{"formula": "Mo48Ru32P20 (amorphous)", "source": "experimental", "resistivity [μΩ cm]": 300}
{"formula": "SrRuO3 (Pnma, GdFeO3 type orthorhombic perovskite, 298 K)", "source": "experimental", "resistivity [μΩ cm]": 280}
{"formula": "TaGe2 (298 K)", "source": "experimental", "resistivity [μΩ cm]": 35}
{"formula": "ZrB2 (at liquid air temperature)", "source": "experimental", "resistivity [μΩ cm]": 1.8}